Reported measurements

Measurements on CoPt (298 K) yield a magnetic anisotropy constant of 4.9 MJ/m³.